Experimental results

[experimental] SiO2 (amorphous, high-frequency dielectric constant): electronic permittivity = 2.15
[experimental] Mg2Ge: electronic permittivity = 13.9
[experimental] ZnS (square of refractive index, labelled sodium D line): electronic permittivity = 5.07
[experimental] ZrSiO4 (from refractive index squared): electronic permittivity = 3.8
[experimental] Ge (square of index extrapolated to zero photon energy): electronic permittivity = 16.04
[experimental] AgGaS2 (I-42d, in the basal plane, 300 K): electronic permittivity = 5.9
[experimental] La2CuO4: electronic permittivity = 5
[experimental] AlP: electronic permittivity = 7.54
[experimental] SiC: electronic permittivity = 6.5
[experimental] GaN (P63mc, wurtzite, 300 K): electronic permittivity = 5.47
[experimental] SiO2 (amorphous, film, at 633 nm, undoped PECVD TEOS oxide, optical value at 633 nm): electronic permittivity = 2.13
[experimental] AgBr: electronic permittivity = 4.6